Measured properties

Al2SiO5 (andalusite, natural sample, along c, 298 to 1273 K) | measured | linear thermal expansion coefficient 2.4 10⁻⁶/K
Sn (polycrystal, 99.8% minimum purity, 273 to 373 K) | measured | linear thermal expansion coefficient 23 10⁻⁶/K
Te (polycrystal, hexagonal, 295 K) | measured | linear thermal expansion coefficient 17 10⁻⁶/K
CsCl (298 K) | measured | linear thermal expansion coefficient 50 10⁻⁶/K
Cu3Sn (Cmcm, orthorhombic, 298 to 333 K) | measured | linear thermal expansion coefficient 18 10⁻⁶/K
PuO2 (1200 K) | measured | linear thermal expansion coefficient 12 10⁻⁶/K
U3Si (I4/mcm, D0c type) | measured | linear thermal expansion coefficient 13 10⁻⁶/K
LaCrO3 (ceramic, rhombohedral, above the 240-290 C phase transition) | measured | linear thermal expansion coefficient 9.5 10⁻⁶/K
I2 (273 to 373 K) | measured | linear thermal expansion coefficient 83 10⁻⁶/K
Ti (α, along c, 273 to 973 K) | measured | linear thermal expansion coefficient 13 10⁻⁶/K
SrMo0.9Fe0.1O3 (perovskite, oxygen-deficient, in 5% H2-N2, 573 to 1123 K) | measured | linear thermal expansion coefficient 13 10⁻⁶/K
Mg2SiO4 (forsterite, along b) | measured | linear thermal expansion coefficient 15 10⁻⁶/K
CuInSe2 (along a, 273 K) | measured | linear thermal expansion coefficient 8.3 10⁻⁶/K
Co (298 to 1473 K) | measured | linear thermal expansion coefficient 15 10⁻⁶/K
Si (1400 K) | measured | linear thermal expansion coefficient 4.4 10⁻⁶/K
Al0.9955Zr0.0045 (polycrystal, rapidly quenched foil, 1.5 wt% Zr, 573 K) | measured | linear thermal expansion coefficient 24 10⁻⁶/K
InP (100 K) | measured | linear thermal expansion coefficient 0.68 10⁻⁶/K
Ru (in the basal plane, 300 K) | measured | linear thermal expansion coefficient 5.8 10⁻⁶/K
Ni (800 K) | measured | linear thermal expansion coefficient 16 10⁻⁶/K
Zn (along c, 293 to 673 K) | measured | linear thermal expansion coefficient 59 10⁻⁶/K
Zn (hcp, 293 K) | measured | linear thermal expansion coefficient 33 10⁻⁶/K
BeO (hexagonal) | measured | linear thermal expansion coefficient 5.1 10⁻⁶/K
Mo (polycrystal, unannealed wire, mean coefficient up to this temperature, 2273 K) | measured | linear thermal expansion coefficient 7.2 10⁻⁶/K
Ni (polycrystal, 99.5% commercial purity, 293 to 533 K) | measured | linear thermal expansion coefficient 14 10⁻⁶/K
TbB4 (300 to 1300 K) | measured | linear thermal expansion coefficient 6.5 10⁻⁶/K
Lu (in the basal plane, 100 K) | measured | linear thermal expansion coefficient 7.3 10⁻⁶/K
Al23O27N5 (Alon) | measured | linear thermal expansion coefficient 5.4 10⁻⁶/K
MoSi2 (ceramic, typical value) | measured | linear thermal expansion coefficient 8.5 10⁻⁶/K
Fe2B (I4/mcm, CuAl2 type) | measured | linear thermal expansion coefficient 7.8 10⁻⁶/K
Fe (α, 293 K) | measured | linear thermal expansion coefficient 12 10⁻⁶/K
InAs (298 K) | measured | linear thermal expansion coefficient 5 10⁻⁶/K
Zr (α, in the basal plane, 673 K) | measured | linear thermal expansion coefficient 6.5 10⁻⁶/K